Measured properties

When UO2 (4He, infused, for He) is measured, the diffusion prefactor D0 is 7.19e-06 cm²/s.
Researchers measured Au (for Hg, 500 to 1030 K) and found that its diffusion prefactor D0 is 0.12 cm²/s.
When Ti (polycrystal, β, second (low-Q) term of two-exponential fit, for Sn, 1226 to 1868 K) is measured, the diffusion prefactor D0 is 0.00038 cm²/s.
When Fe (Im-3m, α, bcc, bulk self-diffusion, for Fe) is measured, the diffusion prefactor D0 is 2 cm²/s.
Researchers measured Ge (for Cd, 1033 to 1183 K) and found that its diffusion prefactor D0 is 1.7e+09 cm²/s.
When Al0.0795Fe0.9205 (polycrystal, for Co) is measured, the diffusion prefactor D0 is 1.9 cm²/s.
Researchers measured Au (for H) and found that its diffusion prefactor D0 is 0.00056 cm²/s.
When AgCl (for Br) is measured, the diffusion prefactor D0 is 90 cm²/s.
When Ti2NiH2 (for H) is measured, the diffusion prefactor D0 is 0.0002 cm²/s.
When Mo (bcc, for Mo) is measured, the diffusion prefactor D0 is 8 cm²/s.
Researchers measured Ti (polycrystal, beta, high-energy term of two-exponential fit, for Sn, 1223 to 1873 K) and found that its diffusion prefactor D0 is 10 cm²/s.
Researchers measured CdTe (Cd saturated, for Te, 933 to 1173 K) and found that its diffusion prefactor D0 is 8.5e-07 cm²/s.
When Mg (for Mg, in the basal plane) is measured, the diffusion prefactor D0 is 1.5 cm²/s.
Researchers measured Cu (substitutional impurity, for Ag) and found that its diffusion prefactor D0 is 0.63 cm²/s.
Researchers measured Zr (polycrystal, alpha, for Ta, 973 to 1073 K) and found that its diffusion prefactor D0 is 100 cm²/s.
Researchers measured Mg (for La, 813 to 868 K) and found that its diffusion prefactor D0 is 0.022 cm²/s.
Researchers measured ZnO (oxygen pressure about 200 torr, for O, 1423 to 1673 K) and found that its diffusion prefactor D0 is 1050 cm²/s.
Researchers measured Nb (Im-3m, bcc, dilute tritium, for T) and found that its diffusion prefactor D0 is 0.00045 cm²/s.
Researchers measured NiO (for Ni, 1467 to 1673 K) and found that its diffusion prefactor D0 is 0.00048 cm²/s.
When Mo0.945W0.055 (chemical interdiffusion, composition converted from wt%, for W, 2273 to 2773 K) is measured, the diffusion prefactor D0 is 4.5 cm²/s.
When Ti (α, chemical diffusion, dilute solute, for C, 1009 to 1108 K) is measured, the diffusion prefactor D0 is 5.1 cm²/s.
When Si0.76Ge0.24 (for P, 1073 to 1173 K) is measured, the diffusion prefactor D0 is 1700 cm²/s.
When U (Im-3m, gamma (bcc), for U) is measured, the diffusion prefactor D0 is 0.0012 cm²/s.
When Zr (P63/mmc, α (hcp), for C) is measured, the diffusion prefactor D0 is 0.002 cm²/s.
Researchers measured GaAs (F-43m, zinc blende, for S, 1273 to 1473 K) and found that its diffusion prefactor D0 is 4000 cm²/s.
Researchers measured Ni75.1Al24.9 (Pm-3m, L1_2, for Fe) and found that its diffusion prefactor D0 is 130 cm²/s.
Researchers measured Pr (polycrystal, α, for Co, 933 to 1053 K) and found that its diffusion prefactor D0 is 0.047 cm²/s.
When Zn (for Zn, 513 to 691 K) is measured, the diffusion prefactor D0 is 0.18 cm²/s.
Researchers measured Cu (for H) and found that its diffusion prefactor D0 is 0.011 cm²/s.
Researchers measured Al0.935Ag0.065 (chemical interdiffusion coefficient, for Ag, 773 to 868 K) and found that its diffusion prefactor D0 is 11 cm²/s.
Researchers measured Al (fcc, for Al, 673 to 883 K) and found that its diffusion prefactor D0 is 2.2 cm²/s.
When In (for Ag, along a, 293 to 423 K) is measured, the diffusion prefactor D0 is 0.52 cm²/s.